Measured properties

By experiment, one obtains for LiF (fracture surface energy, in liquid nitrogen, 77 K) a surface energy of 0.4 J/m².

Measurements on Si ((111) face) yield a surface energy of 1.23 J/m².

By experiment, one obtains for BaF2 ((111) face, cracked and tested in liquid nitrogen) a surface energy of 0.28 J/m².

By experiment, one obtains for CaF2 (fracture surface energy, in liquid N2, 77 K) a surface energy of 0.5 J/m².

By experiment, one obtains for MgO (Fm-3m, (100) face, NaCl type) a surface energy of 1.15 J/m².

By experiment, one obtains for LiF ((001) face, in liquid nitrogen, 77 K) a surface energy of 0.34 J/m².

Measurements on CaCO3 (in liquid nitrogen, 77 K) yield a surface energy of 0.3 J/m².

Measurements on KAl2(AlSi3O10)(OH)2 ((001) face, muscovite) yield a surface energy of 4 J/m².

Measurements on LiF (fracture surface energy) yield a surface energy of 0.34 J/m².

By experiment, one obtains for MgO ((100) face) a surface energy of 1.5 J/m².

Measurements on NaCl ((100) face, low temperature) yield a surface energy of 0.3 J/m².

By experiment, one obtains for CaF2 (298 K) a surface energy of 0.45 J/m².

By experiment, one obtains for GaP ((110) face) a surface energy of 1.9 J/m².

Measurements on MgO (fracture surface energy of cleavage plane, in liquid nitrogen, 77 K) yield a surface energy of 1.5 J/m².

Measurements on NaCl (fracture surface energy of cleavage plane, in vacuum, 98 K) yield a surface energy of 0.24 J/m².

Measurements on GaP ((111) face) yield a surface energy of 2 J/m².

Measurements on Zn ((0001) face, approximate value, 298 K) yield a surface energy of 0.4 J/m².

Measurements on CaCO3 (fracture surface energy, in liquid N2, 77 K) yield a surface energy of 0.3 J/m².

By experiment, one obtains for NaCl (Fm-3m, (100) face, halite, 298 K) a surface energy of 0.33 J/m².

By experiment, one obtains for Si ((111) face, at low temperature) a surface energy of 1.24 J/m².

By experiment, one obtains for CaF2 (experimental) a surface energy of 0.45 J/m².

By experiment, one obtains for CaF2 ((111) face, 298 K) a surface energy of 0.355 J/m².

Measurements on MgO ((100) face, low temperature) yield a surface energy of 1.2 J/m².

By experiment, one obtains for BaF2 (78 K) a surface energy of 0.28 J/m².

By experiment, one obtains for CaCO3 (calcite, natural crystal, cleavage plane, 77 K) a surface energy of 0.23 J/m².

Measurements on MgO ((100) face, cleaved in vacuum, approximate value) yield a surface energy of 1.2 J/m².